Experiments find that CaF2 (from sigma*T, region above about 230 C, attributed to H centres (fluorine interstitials), for F) has an activation energy of ionic conduction of 0.83 eV.
Experiment gives Li2WO4 (polycrystal, α, for Li, 957 to 1011 K) an activation energy of ionic conduction of 0.36 eV.
Experiment gives K3.32Mg1.32Al20.68O34 (β''-alumina, typical Mg-stabilised composition, for K) an activation energy of ionic conduction of 0.15 eV.
Experiment gives Li3.25Ge0.25P0.75S4 (thio-LISICON, for Li) an activation energy of ionic conduction of 0.21 eV.
Experiments find that BaBr2 (663 to 1023 K) has an activation energy of ionic conduction of 0.41 eV.
Experiment gives Ag2HgI4 (α (disordered zinc-blende-like), from fit of conductivity to A exp(-B/T), 323 to 373 K) an activation energy of ionic conduction of 0.3705 eV.
Experiment gives Li0.33La0.557TiO3 (P4/mmm, tetragonal perovskite, for Li) an activation energy of ionic conduction of 0.4 eV.
Experiments find that (ZrO2)0.92(Y2O3)0.08 (ceramic, cubic, bulk (grain interior) contribution, for O) has an activation energy of ionic conduction of 0.96 eV.
Experiments find that GaCl3 (polycrystal, 333 to 343 K) has an activation energy of ionic conduction of 1.21 eV.
Experiments find that (ZrO2)0.82(Y2O3)0.18 (ceramic, fluorite, for O) has an activation energy of ionic conduction of 0.96 eV.
Experiment gives Mg0.35(Zr0.85Nb0.15)2(PO4)3 (for Mg) an activation energy of ionic conduction of 0.95 eV.
Experiment gives (ZrO2)0.86(Nd2O3)0.14 (total conductivity in air, for O, 673 to 1073 K) an activation energy of ionic conduction of 1.17 eV.
Experiments find that NaBrO3 (extrinsic, for Na) has an activation energy of ionic conduction of 0.22 eV.
Experiments find that AgBr (intrinsic, for Ag) has an activation energy of ionic conduction of 0.7842 eV.
Experiment gives LiNbO3 (amorphous, glass, for Li, 298 to 573 K) an activation energy of ionic conduction of 0.4 eV.
Experiment gives (NH4)2SO4 (from sigma = A exp(-E/kT), for H, 200 to 500 K) an activation energy of ionic conduction of 0.76 eV.